Laboratory data

Task: give the experimental result for Sc.
Answer: elastic constant C11 99.3 GPa

Task: give the experimental result for (Mg0.85Fe0.11)2SiH0.16O4 (Fd-3m, hydrous ringwoodite (γ), hydrous, 1.0 wt% H2O, fit extrapolated to zero pressure, 298 K).
Answer: elastic constant C11 299 GPa

Task: give the experimental result for Pb.
Answer: elastic constant C11 50 GPa

Q: What elastic constant C11 has been measured for Pu0.98Ga0.02 (Fm-3m, δ (fcc), 0.6 wt% Ga, from phonon dispersion slopes near zone centre)?
A: 35.3 GPa.

Task: give the experimental result for Nb.
Answer: elastic constant C11 247.4 GPa

Q: What elastic constant C11 has been measured for Nb (bcc)?
A: 246.5 GPa.

Q: What elastic constant C11 has been measured for Mg2.21Fe0.57Ca0.30Al1.80Cr0.12Si3O12 (garnet, 298 K)?
A: 296.6 GPa.

Q: What elastic constant C11 has been measured for MgO(Al2O3)3.5 (spinel, 298 K)?
A: 302.8 GPa.

Task: give the experimental result for Al2O3 (300 K).
Answer: elastic constant C11 496 GPa

Q: What elastic constant C11 has been measured for NaCl (Fm-3m, rocksalt, adiabatic, 80 K)?
A: 57.6 GPa.

Q: What elastic constant C11 has been measured for KCl (298 K)?
A: 39.7 GPa.

Task: give the experimental result for CoSi2 (film, 660 A film on Si(100), fitted to surface acoustic wave dispersion, 298 K).
Answer: elastic constant C11 200 GPa

Task: give the experimental result for LiGaO2.
Answer: elastic constant C11 140 GPa

Task: give the experimental result for Ge (298 K).
Answer: elastic constant C11 131.5 GPa

Q: What elastic constant C11 has been measured for NaAl11O17 (beta alumina)?
A: 338 GPa.

Q: What elastic constant C11 has been measured for SrO?
A: 173 GPa.

Task: give the experimental result for Hf (P63/mmc, hcp, contains 4.1 mass% Zr, 73 K).
Answer: elastic constant C11 189.1 GPa

Q: What elastic constant C11 has been measured for Ge (diamond cubic, n-type, 45 ohm cm, 298 K)?
A: 128.5 GPa.

Q: What elastic constant C11 has been measured for Si (Fd-3m, diamond, 1164 K)?
A: 152.5 GPa.

Task: give the experimental result for Cr (298 K).
Answer: elastic constant C11 339.8 GPa

Q: What elastic constant C11 has been measured for Cu0.72Zn0.28 (α, 72% Cu)?
A: 147 GPa.

Task: give the experimental result for KBr (adiabatic).
Answer: elastic constant C11 34.6 GPa

Task: give the experimental result for KCl (Fm-3m, NaCl structure, adiabatic, 4.2 K).
Answer: elastic constant C11 48.32 GPa

Q: What elastic constant C11 has been measured for PbTiO3?
A: 235 GPa.

Q: What elastic constant C11 has been measured for Nb (300 K)?
A: 245.6 GPa.

Task: give the experimental result for Na0.71Ca0.29Al1.29Si2.71O8 (plagioclase).
Answer: elastic constant C11 84.5 GPa

Q: What elastic constant C11 has been measured for PbMoO4 (tetragonal, 298 K)?
A: 109 GPa.

Task: give the experimental result for Si (cubic, 298 K).
Answer: elastic constant C11 165 GPa

Q: What elastic constant C11 has been measured for RbCl (Fm-3m, rocksalt)?
A: 35.6 GPa.

Task: give the experimental result for N2 (α, 15 K).
Answer: elastic constant C11 2.9 GPa

Q: What elastic constant C11 has been measured for NiS (antiferromagnetic semimetal phase, below the first-order transition)?
A: 240 GPa.

Task: give the experimental result for PbSe (Fm-3m, rock salt, 77.4 K).
Answer: elastic constant C11 139.8 GPa